Measured properties

[experimental] Au (adiabatic, from single-crystal constants, 298 K): bulk modulus = 171.7 GPa
[experimental] GaSb: bulk modulus = 57.92 GPa
[experimental] BaSe: bulk modulus = 41.5 GPa
[experimental] SiO2 (C2/c, coesite, 298 K): bulk modulus = 91.35 GPa